Q: What reflectance has been measured for Cu (at 589 nm, native copper, polished section in air)?
A: 87 %.